Experimental results

composition	shear modulus (measured) [GPa]
Mo (treated as isotropic solid)	123
Cu (Fm-3m, fcc, Hill average from measured single-crystal constants, 4.2 K)	52
Re (polycrystal, 293 K)	179
RbF (Fm-3m, polycrystal, NaCl structure, Voigt-Reuss-Hill average of single-crystal constants, 298 K)	13
Ru (296 K)	170
U	85
BaTiO3 (polycrystal, tetragonal, isotropic average from single-crystal data, 293 K)	67
Th (fcc)	31
W (bcc)	152
KCoF3 (Pm-3m, cubic perovskite, Hill average of measured single-crystal elastic constants, 298 K)	37
Ta (polycrystal, averaged literature data, extrapolated to 0 K with empirical linear temperature law, 0 K)	69
Pb (approximate rounded value)	5
Dy2O3 (Ia-3, polycrystal, Mn2O3 type, 298 K)	64
Mo (Im-3m, bcc)	116
MgO (ceramic, density 3.506 g/cm3, 298 K)	124
TiS2 (polycrystal, textured, interlayer shear, from slower transverse mode, in the basal plane)	25